Another example is Cu₂CeSe₃, with an energy gap of 0.22 eV.

CePt₂In₇ has an energy gap of 0 eV. It is a metal.